Experimental results

CeCu2Si2 (A/S-type crystal, zero resistance, zero field) by measurement -> superconducting temperature 0.78 K
YBa2Cu2.9Ni0.1O6.93 (ceramic, annealed 900 C in air) by measurement -> superconducting temperature 75 K
Tl0.9Te0.1 (amorphous, film) by measurement -> superconducting temperature 4.2 K
YBa2Cu3O7 (optimally doped, slightly oxygen-deficient (7-delta), approximate highest reported value) by measurement -> superconducting temperature 93.5 K
NbC0.881 by measurement -> superconducting temperature 4.2 K
FeSe (film, onset, few-unit-cell MBE film on SrTiO3 (001), interface-enhanced, not bulk) by measurement -> superconducting temperature 53 K
Bi2Sr2Ca2Cu3O10 (film, 2223, zero resistance, magnetron cosputtered film after annealing) by measurement -> superconducting temperature 96 K
(Mo0.6Ru0.4)82Si18 (amorphous) by measurement -> superconducting temperature 5.4 K